[measured] (LiNbO3)0.325(BaNb2O6)0.675 (TPTB (tungsten bronze type)): ferroelectric Curie temperature = 630 °C
[measured] Bi2NbO5F (layer perovskite-like): ferroelectric Curie temperature = 30 °C
[measured] LiNbO3 (stoichiometric end of reported composition range): ferroelectric Curie temperature = 1210 °C
[measured] BaTiO3 (ceramic, oxalate-route powder): ferroelectric Curie temperature = 130 °C